Measured properties

Measurements on CdS (film, grown without magnetic field) yield an optical gap of 2.4 eV. By experiment, one obtains for NaCl an optical gap of 7.3 eV. By experiment, one obtains for BN (hexagonal, bulk) an optical gap of 5.9 eV. By experiment, one obtains for InAs (direct, from linear extrapolation of squared absorption coefficient, optical absorption, 298 K) an optical gap of 0.3 eV. Measurements on Tl2O3 (film, fundamental absorption edge, 298 K) yield an optical gap of 2.1 eV. By experiment, one obtains for SnO2 (film, 20% Mg-doped, spin-coated, transmission Tauc plot) an optical gap of 4.0 eV. Measurements on (In0.36Ga0.64)2O3 (film, 2.5e+19 carriers per cm³, co-sputtered, n-type) yield an optical gap of 4.0 eV. Measurements on LiNbO3 (amorphous, film, direct transition, as-grown in Ar(60%)+O2(40%), optical absorption) yield an optical gap of 4.0 eV. Measurements on CuInSe2 (film, direct, Tauc plot, film with small amounts of secondary phases, optical absorption, 298 K) yield an optical gap of 1.1 eV. By experiment, one obtains for Eu3S4 (I-43d, Th3P4 type, optical absorption edge) an optical gap of 1.7 eV. Measurements on Si (amorphous, film, hydrogenated a-Si:H, annealed state, sample 240B) yield an optical gap of 1.7 eV. By experiment, one obtains for Si0.88H0.12 (amorphous, film, hydrogenated a-Si, as-deposited, before implantation, optical absorption) an optical gap of 1.7 eV. Measurements on ZnO (film, direct transition assumed, optical absorption) yield an optical gap of 3.3 eV. Measurements on ZnO (film, Nb-doped, direct, sputtered at 50 C, optical transmittance) yield an optical gap of 3.4 eV. By experiment, one obtains for Se (amorphous, 298 K) an optical gap of 1.9 eV. By experiment, one obtains for Rh2O3 (R-3c, Rh2O3-I, corundum, indirect, weak transition near 830 nm, reflectance) an optical gap of 1.2 eV. By experiment, one obtains for ZnSnP2 (I-42d, ordered, direct allowed, cation-ordered, optical absorption, 298 K) an optical gap of 1.4 eV. Measurements on CrSi2 (film, indirect transition, Kubelka-Munk plot) yield an optical gap of 0.4 eV. Measurements on (Ga0.22Al0.78)2O3 (film, β (monoclinic), approximate value, PLD film) yield an optical gap of 6.5 eV. Measurements on La2SiO5 (undoped, indirect Tauc plot, diffuse reflectance) yield an optical gap of 4.9 eV. By experiment, one obtains for LaCuOSe (tetragonal, direct) an optical gap of 2.8 eV. Measurements on ZnO (film, Nb-doped, direct, sputtered at 100 C, optical transmittance) yield an optical gap of 3.4 eV. By experiment, one obtains for (NH4)6Mo7O24(H2O)4 (absorption edge from [F(R)hv]^2 plot, UV-Vis diffuse reflectance) an optical gap of 3.6 eV. Measurements on Li0.056V2O5 (film, indirect, polycrystalline, 5 nm grains, optical absorption extrapolation) yield an optical gap of 2.2 eV.